Experimental results

When ZnTe is measured, the ionisation energy is 5.79 eV.
When Si is measured, the ionisation energy is 5.35 eV.
When WSe2 ((0001) face) is measured, the ionisation energy is 5.3 eV.
Researchers measured MoO3 (film, 100 A film evaporated in situ on MAPbI3) and found that its ionisation energy is 9.6 eV.
Researchers measured Si ((111) face, (2x1) reconstructed surface) and found that its ionisation energy is 5.3 eV.
When GaAs (film, (001) face, c(4x4) reconstruction, Fermi level 0.4 eV above valence band) is measured, the ionisation energy is 5.25 eV.
When CuSbS2 (film, after surface cleaning) is measured, the ionisation energy is 4.98 eV.
When Na3Sb (film, photoelectric threshold energy) is measured, the ionisation energy is 3.1 eV.
Researchers measured Zn2Mo3O8 (film) and found that its ionisation energy is 6.3 eV.
Researchers measured SnO2 (film, RF sputtered at 100 C, Ar:O2 flow 4:6) and found that its ionisation energy is 8.04 eV.
Researchers measured RbI and found that its ionisation energy is 7.12 eV.